Values from experiment

formula	band gap (experimental) [eV]
CaNbO2N (perovskite)	2.0
GaAs	1.52
AlAs (0 K)	2.2
ZnS (F-43m, zincblende, 0 K)	3.83
InP (F-43m, zincblende, 300 K)	1.28
AlAs (cubic, indirect (X), fit extrapolated to 0 K, 0 K)	2.23
Te (trigonal, low (cryogenic) temperature)	0.32
GaP (F-43m, zincblende, indirect, 77 K)	2.33
AlN (P63mc, wurtzite, direct, 4 K)	6.0
PbSe (Fm-3m, NaCl type, direct, at L point, 300 K)	0.28
SnS2 (P-3m1, CdI2 type, indirect, allowed transitions, optical absorption, 300 K)	2.21
BiPO4	3.7